Task: give the experimental result for TlAsS2 (P21/c, lorandite, red light).
Answer: reflectance 20 %

Task: give the experimental result for C (P63/mmc, at 550 nm, graphite, in the basal plane).
Answer: reflectance 17.4 %

Q: What reflectance has been measured for Pt (at 750 nm)?
A: 71 %.

Task: give the experimental result for AgFe2S3 (sternbergite, white light, in air, polished section).
Answer: reflectance 34.5 %

Q: What reflectance has been measured for Cu26Fe4Ge4S32 (at 640 nm, germanite, natural mineral, polished section)?
A: 24 %.

Task: give the experimental result for Si (at 254 nm).
Answer: reflectance 63.8 %

Task: give the experimental result for Ag (at 4370 nm).
Answer: reflectance 98.5 %

Task: give the experimental result for Cu3Se2 (at 589 nm, umangite, R'e, apparent extraordinary ray, may be oblique to c, along c).
Answer: reflectance 16 %

Q: What reflectance has been measured for PtSb0.73Bi0.27 (at 700 nm, stumpflite, R1, polished section)?
A: 65.2 %.

Q: What reflectance has been measured for KFe2S3 (Cmcm, at 640 nm, rasvumite, R2, polished section)?
A: 26.3 %.

Task: give the experimental result for ZnS (F-43m, at 400 nm, sphalerite, natural mineral).
Answer: reflectance 18.4 %

Task: give the experimental result for PdHg (P4/mmm, at 640 nm, potarite).
Answer: reflectance 64.5 %